Experimental results

[measured] CaCO3 (R-3c, calcite, Reuss value derived from single-crystal elastic constants, 293 K): bulk modulus = 71.3 GPa
[measured] Ag0.98Au0.02 (294 K): bulk modulus = 103.5 GPa
[measured] KCl (isothermal, 300 K): bulk modulus = 17.1 GPa
[measured] Pd (Fm-3m, fcc, 298 K): bulk modulus = 181 GPa
[measured] NaCl (isothermal, converted from adiabatic, 766 K): bulk modulus = 16.23 GPa
[measured] Ba (measurement temperature between 1 and 300 K): bulk modulus = 10.3 GPa
[measured] NaBrO3 (298 K): bulk modulus = 30.9 GPa
[measured] LiF: bulk modulus = 62.3 GPa
[measured] Na0.396K0.005Mg0.537Ca0.550Fe0.072Cr0.022Ti0.007Mn0.001Al0.433Si1.971O6 (C2/c, omphacite, adiabatic, Voigt-Reuss-Hill average, hydrous ~710 ppm water, 298 K): bulk modulus = 125 GPa
[measured] YS (Fm-3m, polycrystal, NaCl type): bulk modulus = 96.95 GPa
[measured] (Mg0.84Fe0.16)2SiO4 (powder, wadsleyite (β), pressure derivative fixed at 4.7): bulk modulus = 168 GPa
[measured] Y (hcp): bulk modulus = 41 GPa
[measured] NaCl: bulk modulus = 24.3 GPa
[measured] MgSiO3 (Pnma, perovskite): bulk modulus = 247 GPa
[measured] Fe3C (Pnma, cementite, orthorhombic, ferromagnetic, from 0-31 GPa thermal compression fit, 300 K): bulk modulus = 192 GPa
[measured] Mg10Si3O14(OH)4 (superhydrous phase B, Birch-Murnaghan fit, pressure derivative fixed at 5.8, 300 K): bulk modulus = 132.2 GPa
[measured] Ti4AlN3 (MAX phase): bulk modulus = 216 GPa
[measured] CsI (cubic, from single-crystal elastic constants, 295 K): bulk modulus = 12.4 GPa
[measured] Mg2Ge (Fm-3m, Voigt average from measured stiffnesses): bulk modulus = 54.6 GPa
[measured] Kr (solid, zero-temperature value, 0 K): bulk modulus = 3.45 GPa
[measured] AlSb (F-43m, zincblende): bulk modulus = 59 GPa
[measured] BeO (P63mc, wurtzite, adiabatic, Hill average of single-crystal elastic constants, 298 K): bulk modulus = 249.5 GPa
[measured] SiC (P63mc, 6H): bulk modulus = 215 GPa
[measured] Fe2SiO4 (Fd-3m, powder, spinel, pressure derivative assumed 4): bulk modulus = 212 GPa